## ThIr (CrB type)
Measured results
unit cell: a = 3.894 Å, b = 11.13 Å

## Cs3Er2Cl9 (R-3c, powder, Cs3Tl2Cl9 type)
Measured results
unit cell: a = 13.015 Å, c = 18.29 Å

## Cd(NH3)6(BF4)2 (J1_1 (K2PtCl6 type))
Measured results
unit cell: a = 11.4 Å

## As2O3 (arsenolite)
Measured results
unit cell: a = 11.074 Å

## LuCu2In (Fm-3m, MnCu2Al type)
Measured results
unit cell: a = 6.509 Å

## K2TiF6 (P-3m1, trigonal)
Measured results
unit cell: a = 5.715 Å, c = 4.656 Å

## UCu5 (C15)
Measured results
unit cell: a = 7.03 Å

## KFe3(SO4)2(OH)6 (jarosite, natural)
Measured results
unit cell: a = 7.304 Å, c = 17.268 Å